Values from experiment

According to lab measurements, C (graphite, highest-quality graphite, along c) has a thermal conductivity of 5 W/(m K).

According to lab measurements, Tb (100 K) has a thermal conductivity of 14 W/(m K).

According to lab measurements, Ti2AlN (defective sample, low residual resistivity ratio, 298 K) has a thermal conductivity of 34 W/(m K).

In the laboratory, SnSe (lattice part, undoped, along b, 700 K) shows a thermal conductivity of 1 W/(m K).

According to lab measurements, Au (from heat flux at 100 K/cm gradient) has a thermal conductivity of 315 W/(m K).

In the laboratory, PbSe (5e+18 carriers per cm³, p-type, 77 K) shows a thermal conductivity of 5.5 W/(m K).

According to lab measurements, CsBr (Pm-3m, 300 K) has a thermal conductivity of 0.85 W/(m K).

In the laboratory, TiB (ceramic, nanostructured, hot-pressed) shows a thermal conductivity of 19.5 W/(m K).

In the laboratory, Os shows a thermal conductivity of 87.1 W/(m K).

According to lab measurements, Al2O3 (R-3c, ceramic, α, purity >99.9 wt%, 298 K) has a thermal conductivity of 38.9 W/(m K).

According to lab measurements, K1.25Pb3.5Bi7.25Se15 (polycrystal, approximate, ingot, n-type, self-doped, 298 K) has a thermal conductivity of 1.5 W/(m K).

In the laboratory, Mg0.9Fe0.1SiO3 (bronzite, 298 K) shows a thermal conductivity of 4.12 W/(m K).